In the laboratory, Sn0.97Na0.03Se (polycrystal, 2.2e+19 carriers per cm³, p-type, perpendicular to pressing direction, 773 K) shows a Seebeck coefficient of 280.2 μV/K. In the laboratory, Cu (673 K) shows a Seebeck coefficient of 3.85 μV/K. In the laboratory, Mg2Al3 (β', 300 K) shows a Seebeck coefficient of -6.8 μV/K. In the laboratory, Tl2Ba2CaCu2O8 (Tl-2212, approximate value, in the basal plane, 298 K) shows a Seebeck coefficient of 14 μV/K. In the laboratory, Ni (300 K) shows a Seebeck coefficient of -19 μV/K. According to lab measurements, W (800 K) has a Seebeck coefficient of 14.65 μV/K. According to lab measurements, Bi2.15Sr1.85CuO6 (oxygen content 6+delta, 300 K) has a Seebeck coefficient of -15 μV/K. In the laboratory, V (500 K) shows a Seebeck coefficient of 1.1 μV/K. According to lab measurements, Y (older Pb reference scale, in the basal plane, 150 K) has a Seebeck coefficient of -3.1 μV/K. In the laboratory, Pt (1473 K) shows a Seebeck coefficient of -24.1 μV/K. In the laboratory, Ge0.3Si0.7 (p-type, 1.8e20 cm-3 B, 573 K) shows a Seebeck coefficient of 175 μV/K. In the laboratory, TiC0.72 (298 K) shows a Seebeck coefficient of -8.8 μV/K. In the laboratory, VO2 (high-temperature, metallic phase, above transition, along c) shows a Seebeck coefficient of -23.1 μV/K. According to lab measurements, Pd3B has a Seebeck coefficient of -7.2 μV/K. In the laboratory, Cu2Se (p-type, 1.4-1.7e20 holes per cm3, 298 K) shows a Seebeck coefficient of 135 μV/K. In the laboratory, Ag (673 K) shows a Seebeck coefficient of 4.07 μV/K. According to lab measurements, PbSe (1e+20 carriers per cm³, face-centred cubic, n-type, 1% Sb-doped, 298 K) has a Seebeck coefficient of -40 μV/K. In the laboratory, Cu (absolute thermopower, smoothed reference values, 1173 K) shows a Seebeck coefficient of 6.53 μV/K. According to lab measurements, Au has a Seebeck coefficient of 1.5 μV/K. In the laboratory, Co2MnSn (300 K) shows a Seebeck coefficient of -33 μV/K. In the laboratory, Mo2B5 shows a Seebeck coefficient of -9.4 μV/K. In the laboratory, TaC0.80 shows a Seebeck coefficient of -17.8 μV/K. In the laboratory, Pt (273 K) shows a Seebeck coefficient of -4.45 μV/K. According to lab measurements, PbTe (4e+19 carriers per cm³, p-type, approximate carrier density, 298 K) has a Seebeck coefficient of 70 μV/K.